Laboratory data

## PbO (4f7/2, for Pb)
Measured results
core-level binding energy: 137.25 eV

## FeSO4 (2p, species in wear transfer film, C 1s at 284.8 eV, for S)
Measured results
core-level binding energy: 168.8 eV

## Ru (M5 edge (3d5/2), for Ru)
Measured results
core-level binding energy: 280 eV

## Cu0.9Pd0.1 (3d3/2, for Pd)
Measured results
core-level binding energy: 340.7 eV

## Ge (3d, for Ge)
Measured results
core-level binding energy: 29.15 eV

## Te (3d5/2, for Te)
Measured results
core-level binding energy: 572.5 eV

## I (4d5/2, from valence band top, for I)
Measured results
core-level binding energy: 48.9 eV

## WO3 (film, 4f5/2, in 30 mol% MoO3/WO3 composite film, for W)
Measured results
core-level binding energy: 38.34 eV

## NaI (2s, for Na)
Measured results
core-level binding energy: 62.5 eV

## Hf (4d3/2, for Hf)
Measured results
core-level binding energy: 224 eV

## LiF (Li 1s, for Li)
Measured results
core-level binding energy: 56 eV

## Ge (3p1/2, relative to valence band top, for Ge)
Measured results
core-level binding energy: 124.9 eV

## SiO2 (O 1s, average of database entries, for O)
Measured results
core-level binding energy: 532.9 eV

## Pt (4p3/2, for Pt)
Measured results
core-level binding energy: 519.4 eV

## Pa (5p1/2, for Pa)
Measured results
core-level binding energy: 232 eV

## Cu2ZnSnS4 (film, 3d5/2, PLD film, annealed, for Sn)
Measured results
core-level binding energy: 486 eV

## Nd2O3 (3d5/2, for Nd)
Measured results
core-level binding energy: 981 eV

## Nb2O5 (1s, for O)
Measured results
core-level binding energy: 530.7 eV

## KBr (3s, for Br)
Measured results
core-level binding energy: 256.1 eV

## (Al0.14Ga0.86)2O3 (β, 2p3/2, for Ga)
Measured results
core-level binding energy: 1117.6 eV

## Na (1s, relative to Fermi level, for Na)
Measured results
core-level binding energy: 1071.5 eV

## TiO2 (I41/amd, film, anatase, Ti 2p1/2, Ti4+, oxygen-deficient film, for Ti)
Measured results
core-level binding energy: 464 eV

## Tb (5s, multiplet split, for Tb)
Measured results
core-level binding energy: 45.6 eV

## ZnF2 (2p3/2, for Zn)
Measured results
core-level binding energy: 1023 eV

## Te (3d3/2, for Te)
Measured results
core-level binding energy: 583 eV

## TiO2 (P42/mnm, powder, rutile, V 2p of trace V impurity, natural rutile annealed in H2 at 900 C, for V)
Measured results
core-level binding energy: 515.77 eV

## Ag (3d5/2, spectrometer calibration line, for Ag)
Measured results
core-level binding energy: 368.2 eV

## Dy (5s, exchange-split, for Dy)
Measured results
core-level binding energy: 49.9 eV

## CsPbBr3 (film, orthorhombic, 3d5/2, for Br)
Measured results
core-level binding energy: 67.96 eV

## ReO2 (film, 4f7/2, fitted component at annealed Cu(Re)/SiO2 interface, for Re)
Measured results
core-level binding energy: 42.1 eV

## Te (4d5/2, for Te)
Measured results
core-level binding energy: 40.31 eV

## Ni (Ni 2p, metallic component under passive film, for Ni)
Measured results
core-level binding energy: 852.6 eV